Bandgap
- Na0.5Bi2.5Nb2O9: 3.46 eV
- LiBi4Nb3O14: 3.0 eV